Laboratory data

When KI (mean over range printed as 0-79 C) is measured, the volume thermal expansion coefficient is 125 10⁻⁶/K.
When HfW2O8 (cubic, from lattice parameter, 520 K) is measured, the volume thermal expansion coefficient is -20 10⁻⁶/K.
When CsBSi5O12 (Ama2, powder, CAS zeolite type, orthorhombic, 623 K) is measured, the volume thermal expansion coefficient is 39 10⁻⁶/K.
Researchers measured CdF2 (Fm-3m, fluorite, 295 K) and found that its volume thermal expansion coefficient is 66 10⁻⁶/K.
When MgAl2O4 (spinel, 673 K) is measured, the volume thermal expansion coefficient is 28 10⁻⁶/K.
When MgSiO3 (R-3, akimotoite (ilmenite type), constant fitted to zero-pressure data, 298 to 876 K) is measured, the volume thermal expansion coefficient is 25 10⁻⁶/K.
Researchers measured Sn (353 K) and found that its volume thermal expansion coefficient is 68 10⁻⁶/K.
Researchers measured HgI2 (yellow, orthorhombic, 403 to 411 K) and found that its volume thermal expansion coefficient is 235 10⁻⁶/K.
Researchers measured Mn3Al2(SiO4)3 (garnet (spessartite), 1073 K) and found that its volume thermal expansion coefficient is 34 10⁻⁶/K.
Researchers measured Nb (Im-3m, bcc, solid at melting point, 2750 K) and found that its volume thermal expansion coefficient is 50 10⁻⁶/K.
When PbTiO3 (tetragonal, average below Curie point) is measured, the volume thermal expansion coefficient is -20 10⁻⁶/K.
When BeAl2O4 (olivine type, linear regression of cell volume, relative to 0 C, 298 to 573 K) is measured, the volume thermal expansion coefficient is 19 10⁻⁶/K.
Researchers measured Mn3Al2Si3O12 (Ia-3d, garnet, 300 K) and found that its volume thermal expansion coefficient is 17 10⁻⁶/K.
When Fe (173 K) is measured, the volume thermal expansion coefficient is 30 10⁻⁶/K.
Researchers measured Na and found that its volume thermal expansion coefficient is 187 10⁻⁶/K.
Researchers measured MnO (500 K) and found that its volume thermal expansion coefficient is 38 10⁻⁶/K.
Researchers measured C (diamond, 300 K) and found that its volume thermal expansion coefficient is 3.2 10⁻⁶/K.
Researchers measured KAlSi3O8 (sanidine) and found that its volume thermal expansion coefficient is 19 10⁻⁶/K.
When Ca0.8Mg1.2Si2O6 (C2/c, clinopyroxene, mean from room temperature) is measured, the volume thermal expansion coefficient is 30 10⁻⁶/K.
Researchers measured Zr (P63/mmc, α, hcp (A3), Hf content below 0.01%, 293 K) and found that its volume thermal expansion coefficient is 18 10⁻⁶/K.
When ZnCl2 (293 to 423 K) is measured, the volume thermal expansion coefficient is 87 10⁻⁶/K.
Researchers measured Al2SiO5 (Pnma, sillimanite, 298 to 1273 K) and found that its volume thermal expansion coefficient is 15 10⁻⁶/K.
When I2 (Cmce, A14 (orthorhombic), 283 to 313 K) is measured, the volume thermal expansion coefficient is 264 10⁻⁶/K.